Measured properties

When LiFeSnO4 (P63mc, powder, hexagonal, Li1.6Zn1.6Sn2.8O8 type, low-temperature form) is measured, the unit cell is a = 6.012 Å, c = 9.776 Å. Researchers measured Na2Te (Fm-3m, CaF2 type) and found that its unit cell is a = 7.32 Å. Researchers measured SnSb2Te4 (trigonal) and found that its unit cell is a = 4.298 Å, c = 41.57 Å. Researchers measured CaMnSiO4 (glaucochroite, olivine type, natural mineral) and found that its unit cell is a = 4.92 Å, b = 11.14 Å, c = 6.5 Å. Researchers measured Pt4S6 (hexagonal layered) and found that its unit cell is a = 6.98 Å, c = 13.85 Å. Researchers measured CoP3 (Im-3, skutterudite, 298 K) and found that its unit cell is a = 7.707 Å. Researchers measured ZnO (P63mc, film, wurtzite, undoped, on sapphire) and found that its unit cell is c = 5.192 Å. When Li2SO4(H2O) (monoclinic) is measured, the unit cell is a = 8.18 Å, b = 4.87 Å, c = 5.45 Å. When SrSe (Fm-3m, NaCl type) is measured, the unit cell is a = 6.232 Å. When Ce2Ni2.15Al0.85 (Mo2NiB2 type) is measured, the unit cell is a = 5.331 Å, b = 8.413 Å, c = 4.241 Å. Researchers measured Pd8Sb2.5As0.5 (R-3c, mertieite II, trigonal) and found that its unit cell is a = 7.517 Å, c = 43.037 Å. Researchers measured Re (298 K) and found that its unit cell is a = 2.761 Å, c = 4.458 Å. When KI is measured, the unit cell is a = 7 Å. Researchers measured (Ni(OH)2)4NiO(OH) (powder, rhombohedral, C19 (CdCl2) related, hexagonal cell) and found that its unit cell is a = 3.07 Å, c = 23.2 Å. When AuSb2 (Pa-3, aurostibite) is measured, the unit cell is a = 6.659 Å. When AgLa3SnS7 (hexagonal) is measured, the unit cell is a = 10.378 Å, c = 5.99 Å.